Laboratory data

## Ho (hexagonal, in the basal plane, 298 K)
Measured results
resistivity: 90.8 μΩ cm

## MgZn2
Measured results
resistivity: 15.9 μΩ cm

## TiSe2 (P-3m1, 1e+20 carriers per cm³, C6, p-type semimetal, along c, 298 K)
Measured results
resistivity: 3000 μΩ cm

## Cu (heading says room temperature, text says near 0 C)
Measured results
resistivity: 1.56 μΩ cm

## Cu0.9907Zn0.0093 (solid solution)
Measured results
resistivity: 2.07 μΩ cm

## Nb (298 K)
Measured results
resistivity: 14 μΩ cm

## Zn (P63/mmc, hcp, 291 K)
Measured results
resistivity: 6.06 μΩ cm

## TiB2 (approximate value)
Measured results
resistivity: 13 μΩ cm

## As (gray)
Measured results
resistivity: 33 μΩ cm

## Pt0.95W0.05 (electrical conductivity)
Measured results
resistivity: 41.7 μΩ cm

## Ba (printed as electrical conductivity, 293 K)
Measured results
resistivity: 36 μΩ cm

## Fe (99.98% purity)
Measured results
resistivity: 9.71 μΩ cm

## TiC
Measured results
resistivity: 59.9 μΩ cm

## Ba (Im-3m, bcc, 298 K)
Measured results
resistivity: 34.5 μΩ cm

## Cr (polycrystal, 100 K)
Measured results
resistivity: 1.6 μΩ cm

## Nb (zone-melted, 273 K)
Measured results
resistivity: 12.7 μΩ cm